Researchers measured (NH4)2Cu(SO4)2(H2O)6 (water H2O(7), first H, riding-motion corrected, for O-H) and found that its bond length is 0.982 Å.

Researchers measured Gd2SiO5 (P21/c, RE Oxy A type, monoclinic, mean of nine, Gd(1) site, for Gd-O) and found that its bond length is 2.49 Å.

When BaSi2 (orthorhombic, average within Si4 clusters, for Si-Si) is measured, the bond length is 2.4 Å.

When Bi2Te2S (tetradymite, to outer anion sheet, for Bi-Te) is measured, the bond length is 3.13 Å.

Researchers measured VO(OH)2 (C2/c, duttonite, shortest V-O (vanadyl) distance, for V-O) and found that its bond length is 1.65 Å.

Researchers measured Co81P19 (amorphous, mean first-neighbour distance, for Co-Co) and found that its bond length is 2.54 Å.

Researchers measured PuAs (Fm-3m, NaCl type (B1), for Pu-As) and found that its bond length is 2.928 Å.

Researchers measured CrI2 (four short bonds of distorted octahedron, for Cr-I) and found that its bond length is 2.74 Å.